AgIn₂ is a metallic conductor, and has no bandgap. In(PO₃)₃ is known to have a bandgap of 5.6 eV. TlInGe₂Se₆ is characterized by a bandgap of 2.38 eV. The bandgap of LiInS₂ is 3.57 eV. Ga1.04In0.96P2 possesses a bandgap of approximately 1.9 eV. CeInPt₄ has a bandgap of 0 eV. It is a metal.